Laboratory data

Zr0.869Ti0.126Hf0.005 (polycrystal, cast alloy, 572 K) | lab-measured | linear thermal expansion coefficient 6.8 10⁻⁶/K
Cu (approximate) | lab-measured | linear thermal expansion coefficient 18 10⁻⁶/K
SiC (ceramic, commercial sintered ceramic, 298 to 1273 K) | lab-measured | linear thermal expansion coefficient 4.5 10⁻⁶/K
Bi (along a, 293 K) | lab-measured | linear thermal expansion coefficient 12 10⁻⁶/K
SiO2 (amorphous, mean, 293 to 973 K) | lab-measured | linear thermal expansion coefficient 0.5 10⁻⁶/K
AlN (ceramic, 98% AlN) | lab-measured | linear thermal expansion coefficient 4.6 10⁻⁶/K
Fe (Fm-3m, γ, within the high-temperature stability field of gamma-iron) | lab-measured | linear thermal expansion coefficient 23 10⁻⁶/K
Nb2N (293 to 1273 K) | lab-measured | linear thermal expansion coefficient 3.3 10⁻⁶/K
Ta (298 K) | lab-measured | linear thermal expansion coefficient 6 10⁻⁶/K
Cr0.264Fe0.736 (well-annealed, provisional values, 650 K) | lab-measured | linear thermal expansion coefficient 12 10⁻⁶/K
WO3 (293 to 573 K) | lab-measured | linear thermal expansion coefficient 14 10⁻⁶/K
AlN (ceramic, technical ceramic) | lab-measured | linear thermal expansion coefficient 5 10⁻⁶/K
SiC (beta, CVD, 298 K) | lab-measured | linear thermal expansion coefficient 2.4 10⁻⁶/K
Pb(PO3)2 (amorphous, glass, below glass transition, heated at 5 K/min) | lab-measured | linear thermal expansion coefficient 15 10⁻⁶/K
Be (in the basal plane, 273 to 293 K) | lab-measured | linear thermal expansion coefficient 12 10⁻⁶/K
CuI (303 to 348 K) | lab-measured | linear thermal expansion coefficient 24 10⁻⁶/K
YAlO3 (orthorhombic, along b) | lab-measured | linear thermal expansion coefficient 4.3 10⁻⁶/K
Al2O3 (ceramic, 293 to 1273 K) | lab-measured | linear thermal expansion coefficient 8.3 10⁻⁶/K
NaAlSi3O8 (low albite, along a, 300 K) | lab-measured | linear thermal expansion coefficient 12 10⁻⁶/K
SiC (ceramic, pressureless sintered, 3.12 g/cm3) | lab-measured | linear thermal expansion coefficient 4.7 10⁻⁶/K
(La0.8Sr0.2)0.95Ni0.2Fe0.8O3 (ceramic, perovskite, oxygen-deficient (3-delta), 1073 to 1273 K) | lab-measured | linear thermal expansion coefficient 13 10⁻⁶/K
Te (mean, mostly over 0-100 C) | lab-measured | linear thermal expansion coefficient 17 10⁻⁶/K
Al2O3 (alumina, substrate material) | lab-measured | linear thermal expansion coefficient 6.9 10⁻⁶/K
Mg2SiO4 (Pnma, forsterite, 373 to 1273 K) | lab-measured | linear thermal expansion coefficient 12 10⁻⁶/K
Sr8Ga16Ge30 (Pm-3n, type-I clathrate, 180 to 295 K) | lab-measured | linear thermal expansion coefficient 11 10⁻⁶/K
Zr (α, along c, 873 K) | lab-measured | linear thermal expansion coefficient 14 10⁻⁶/K
Co (hydrogen-reduced, compressed powder, 313 K) | lab-measured | linear thermal expansion coefficient 12 10⁻⁶/K
YAlO3 (deformed perovskite, along b) | lab-measured | linear thermal expansion coefficient 12 10⁻⁶/K
Al2O3 (R-3c, sapphire) | lab-measured | linear thermal expansion coefficient 7.9 10⁻⁶/K
SiO2 (amorphous, fused silica, differential measurement combined with reference sample's absolute expansion, 298 to 363 K) | lab-measured | linear thermal expansion coefficient 0.59 10⁻⁶/K
BaZrO3 (cubic, 298 K) | lab-measured | linear thermal expansion coefficient 8.2 10⁻⁶/K
NbC (298 to 1773 K) | lab-measured | linear thermal expansion coefficient 7.5 10⁻⁶/K